Values from experiment

composition, source, activation energy of diffusion [kcal/mol]
"Pt (polycrystal, for Pt, 1598 to 1873 K)", measured, 68.2
"Ti (for C, 1223 to 1923 K)", measured, 18.9
"Zn0.995Cu0.005 (for Zn, in the basal plane)", measured, 26
"Fe (bcc, for Co)", measured, 54